Values from experiment

formula, source, unit cell
"RbHS (Fm-3m, B1 type, high-temperature phase, above 130 C)", measured, a = 6.92 Å
"Mn (δ, cI2, high-temperature phase)", measured, a = 3.08 Å
"NaAlSi2O6(H2O) (analcime, cubic)", measured, a = 13.72 Å
Li6UO6 (R-3), measured, a = 8.38 Å